Experimental results

(NH4)2SiF6 (listed as specific gravity) by measurement -> density 2.01 g/cm³
ZrO2 (baddeleyite) by measurement -> density 5.7 g/cm³